Measured properties

Measurements on BaB6 (1 N load, 298 K) yield a microindentation hardness of 29 GPa. By experiment, one obtains for SiC (α) a microindentation hardness of 33 GPa. Measurements on Zr0.2Ta0.2Ti0.2Nb0.2Hf0.2B2 (ceramic, load 1.96 N, 94% dense) yield a microindentation hardness of 16 GPa. Measurements on CrB2 yield a microindentation hardness of 22 GPa. By experiment, one obtains for Y2O3 (ceramic, approximate value) a microindentation hardness of 10 GPa. Measurements on Al2O3 (ceramic, 99.5% alumina, 1000 g load) yield a microindentation hardness of 18 GPa. By experiment, one obtains for CuBr (F-43m, sphalerite, 10 g load) a microindentation hardness of 0.21 GPa. Measurements on ZnGeP2 (I-42d, chalcopyrite) yield a microindentation hardness of 9.8 GPa. Measurements on SiC (ceramic) yield a microindentation hardness of 29 GPa. By experiment, one obtains for CaB6 (load 1 N, 298 K) a microindentation hardness of 16 GPa. Measurements on CrB2 (hexagonal) yield a microindentation hardness of 22 GPa. Measurements on TbB12 (load 1 N, 298 K) yield a microindentation hardness of 26 GPa. Measurements on CdTe (F-43m, sphalerite, 20 g load) yield a microindentation hardness of 0.6 GPa. Measurements on Mo2C yield a microindentation hardness of 15 GPa. Measurements on TiC (film, 4 um diffusion coating layer on WC-Co hard alloy, carbon-deficient) yield a microindentation hardness of 34 GPa. Measurements on Cu2CdSiS4 (Pmn21, wurtz-stannite, 300 K) yield a microindentation hardness of 2.5 GPa. By experiment, one obtains for B a microindentation hardness of 35 GPa. Measurements on Al2O3 (ceramic, nanocrystalline, 70 nm grains) yield a microindentation hardness of 22 GPa. By experiment, one obtains for VC a microindentation hardness of 28 GPa. Measurements on Si yield a microindentation hardness of 8.5 GPa. By experiment, one obtains for Ta3B2 (load 0.5 N, 298 K) a microindentation hardness of 27 GPa. By experiment, one obtains for TaB2 a microindentation hardness of 21 GPa. By experiment, one obtains for Fe2B (film, load 30 gf, diffusion layer on C45 steel) a microindentation hardness of 16 GPa. Measurements on TiC (293 K) yield a microindentation hardness of 31 GPa.